Reported measurements

compound	melting point (experimental) [°C]
TlAsS2 (P21/c, monoclinic)	260
CdGa2Te4 (incongruent)	810
K3TaO4	1330
Pb3(PO4)2 (hexagonal)	1014
CsBrCl2 (orthorhombic)	205
HgGa2S4 (reported as congruent; other work finds incongruent melting)	880
SrI2(H2O)6 (congruent melting of hydrate)	84
Al4C3	2200
SnCl2 (orthorhombic)	247.1
ReB2	2400
Pd17Se15 (cubic, Rh17S15 type, incongruent, peritectic)	680
CaO (relative to alumina at 2042 C)	2910
VB2 (hexagonal)	2747
Ag3.95Ba4Ge2Te9 (orthorhombic)	728
Mo5Si3 (congruent)	2180
AgNO3	212
Se (metallic)	217.4
YbB12 (cubic)	2200
Gd3Ga5O12	1730
Sc2O3 (freezing point)	2403
SbCl5	4
Rb3UF7 (congruent)	995
Kr (solid, triple point, 73.2 kPa)	-157.38
(PNCl2)4 (P42/n)	123.5